Laboratory data

When Zn4Si2O7(OH)2(H2O) (hemimorphite, single observed shear mode, near b-c plane; along = direction cosines, along [0.029,-1.000,-0.006], 298 K) is measured, the transverse speed of sound is 2130 m/s.
When Ti (298 K) is measured, the transverse speed of sound is 3120 m/s.
When Al2O3 (sapphire, polarized perpendicular to c, along a) is measured, the transverse speed of sound is 6670 m/s.
Researchers measured SiC (ceramic, α) and found that its transverse speed of sound is 7900 m/s.
When BeO (ceramic, 99.5% pure, density 2.86 g/cm3) is measured, the transverse speed of sound is 6750 m/s.
When LiTaO3 (X-cut plate, thickness shear mode, along a) is measured, the transverse speed of sound is 4200 m/s.
Researchers measured BaTiO3 (4mm, piezoelectrically stiffened, thickness-shear mode, in the basal plane) and found that its transverse speed of sound is 3660 m/s.